As measured, Nb (Im-3m, bcc, adiabatic, 300 K) is found to have an elastic constant C11 of 246.5 GPa. CaSO4(H2O)2 (gypsum) was studied experimentally, and its elastic constant C11 equals 94.5 GPa. AgCl (300 K) was studied experimentally, and its elastic constant C11 equals 59.2 GPa. Mo (Im-3m, bcc) was studied experimentally, and its elastic constant C11 equals 450.02 GPa. RbI (120 K) was studied experimentally, and its elastic constant C11 equals 29.88 GPa. As measured, CsCl is found to have an elastic constant C11 of 36.6 GPa. As measured, KI (295.55 K) is found to have an elastic constant C11 of 27.3 GPa. As measured, Cu (cubic, 298 K) is found to have an elastic constant C11 of 169 GPa. InAs (4 K) was studied experimentally, and its elastic constant C11 equals 89.8 GPa. Be (hcp, 298 K) was studied experimentally, and its elastic constant C11 equals 292 GPa. As measured, TiAl (γ) is found to have an elastic constant C11 of 187 GPa. As measured, NaAl11O17 (beta alumina) is found to have an elastic constant C11 of 338 GPa.